Experimental results

Measurements on Ca5(PO4)3OH (hydroxyapatite, synthetic) yield a bulk modulus of 88 GPa.
Measurements on NaCl (adiabatic, 449 K) yield a bulk modulus of 23.69 GPa.
By experiment, one obtains for CaO (Fm-3m, rock salt, isothermal, from single-crystal elastic constants, 298 K) a bulk modulus of 111.86 GPa.
Measurements on Mg2SiO4 (beta, adiabatic) yield a bulk modulus of 174 GPa.
By experiment, one obtains for Al a bulk modulus of 72.1 GPa.
Measurements on Ta4AlC3 yield a bulk modulus of 260 GPa.
By experiment, one obtains for FeBr2 a bulk modulus of 21.7 GPa.
By experiment, one obtains for Ge (from single-crystal elastic constants) a bulk modulus of 75 GPa.